Measured properties

As measured, NdVO4 (I41/amd, zircon, optical absorption) is found to have a band gap of 3.7 eV.
ZnS (approximate value) was studied experimentally, and its band gap equals 3.7 eV.
As measured, CdSb (Pbca, orthorhombic, indirect) is found to have a band gap of 0.6 eV.
NaNbO3 was studied experimentally, and its band gap equals 3.1 eV.
CdSe (direct, 0 K) was studied experimentally, and its band gap equals 1.8 eV.
As measured, UO2 (Fm-3m, fluorite) is found to have a band gap of 2.0 eV.
K2CsSb was studied experimentally, and its band gap equals 1.0 eV.
As measured, C (Fd-3m, diamond, approximate value, 298 K) is found to have a band gap of 5.3 eV.